Reported measurements

Q: What diffusion prefactor D0 has been measured for Mo (for Y, 1473 to 1873 K)?
A: 0.00018 cm²/s.